Measured properties

By experiment, one obtains for Nb0.25Hf0.75 (Im-3m, polycrystal, bcc, cold-worked) a unit cell of a = 3.51 Å. Measurements on U0.5Pu0.5Sn3 yield a unit cell of a = 4.618 Å. Measurements on NH4Ag(SCN)2 yield a unit cell of a = 4.02 Å, b = 23.86 Å, c = 7.23 Å. Measurements on As (hex) yield a unit cell of a = 3.76 Å, c = 10.548 Å. By experiment, one obtains for LaVO3 (tetragonal, 77 K) a unit cell of a = 7.868 Å, c = 7.738 Å. By experiment, one obtains for Ni4N (tetragonal) a unit cell of a = 3.72 Å, c = 7.28 Å. Measurements on AlSb (300 K) yield a unit cell of a = 6.14 Å. By experiment, one obtains for Bi4(Ti0.97Mn0.03)3O12 (ceramic, orthorhombic) a unit cell of a = 5.438 Å, b = 5.406 Å, c = 32.806 Å.